KI
Band-gap energy: 6.2 eV

KF
Band-gap energy: 10.8 eV